Measured properties

ErP (Fm-3m, for Er) by measurement -> ordered moment 5.7 μB
NiS2 (Pa-3, pyrite, antiferromagnetic moment, for Ni) by measurement -> ordered moment 1.2 μB
MnF3 (C2/c, monoclinic, for Mn, 4.2 K) by measurement -> ordered moment 4 μB
YBa2Cu3O6 (for Cu) by measurement -> ordered moment 0.64 μB
KFeBr3 (Pnma, for Fe) by measurement -> ordered moment 3.7 μB
ErMo6S8 (Chevrel, z-component, low-temperature saturated, for Er) by measurement -> ordered moment 3.5 μB
CsNiF3 (P63/mmc, 2H, for Ni, in the basal plane, 0 K) by measurement -> ordered moment 2.25 μB
UOTe (P4/nmm, for U, 78 K) by measurement -> ordered moment 2.7 μB